When YVO4 (along a, 300 K) is measured, the linear thermal expansion coefficient is 1.9 10⁻⁶/K.
When La0.8Sr0.2Co0.2Fe0.8O3 (perovskite, temperature range not clearly stated) is measured, the linear thermal expansion coefficient is 15.4 10⁻⁶/K.